As measured, InP (deep acceptor, Co3+/Co2+, for Co) is found to have a defect level above the valence band of 0.32 eV. GaAs (hole trap activation energy, Fe-diffused VPE material, for Fe) was studied experimentally, and its defect level above the valence band equals 0.59 eV. Si (for In) was studied experimentally, and its defect level above the valence band equals 0.16 eV. As measured, GaAs (acceptor, shallow, for C) is found to have a defect level above the valence band of 0.026 eV. As measured, GaN (film, acceptor, Cr2+/3+, substitutional Ga site, Cr-implanted epilayer, approximate value, tentative assignment, for Cr) is found to have a defect level above the valence band of 2 eV. GaAs (acceptor, for Au) was studied experimentally, and its defect level above the valence band equals 0.05 eV. Si (second donor (+/++), isolated lattice vacancy, approximate, for vacancy) was studied experimentally, and its defect level above the valence band equals 0.13 eV. CdSe (single donor (0/+), for Ni) was studied experimentally, and its defect level above the valence band equals 0.3 eV. GaAs (acceptor, for Zn) was studied experimentally, and its defect level above the valence band equals 0.029 eV. As measured, Si (donor, +/0, for interstitial carbon-interstitial oxygen pair) is found to have a defect level above the valence band of 0.36 eV. Ge (double acceptor, second level, for Zn) was studied experimentally, and its defect level above the valence band equals 0.095 eV. As measured, Si (+/0 transition, hole emission activation energy, for carbon-interstitial oxygen-interstitial pair) is found to have a defect level above the valence band of 0.4 eV.